The forbidden gap of PdSe (0.2 eV) is narrower than that of FeSe2 (0.9 eV).